{"formula": "Fe2B (tetragonal)", "source": "measured", "melting point [°C]": 1389}
{"formula": "K2CrCl4", "source": "measured", "melting point [°C]": 478}
{"formula": "WC (P-6m2, hexagonal Bh type, incongruent, peritectic to melt and C)", "source": "measured", "melting point [°C]": 2785}
{"formula": "Ta (Im-3m, bcc)", "source": "measured", "melting point [°C]": 3015}
{"formula": "Zn (IPTS 1948 scale, 1 atm)", "source": "measured", "melting point [°C]": 419.5}
{"formula": "KPbBi3Se6 (hexagonal)", "source": "measured", "melting point [°C]": 705}
{"formula": "K3UF7", "source": "measured", "melting point [°C]": 957}
{"formula": "Y3Al5O12 (garnet, doped with 1 at% Nd)", "source": "measured", "melting point [°C]": 1970}
{"formula": "Li2TeCl2O2", "source": "measured", "melting point [°C]": 565}
{"formula": "Tl2S5", "source": "measured", "melting point [°C]": 127}
{"formula": "O2 (solid, approximate)", "source": "measured", "melting point [°C]": -219}
{"formula": "Gd2Ge3Se9 (incongruent)", "source": "measured", "melting point [°C]": 700}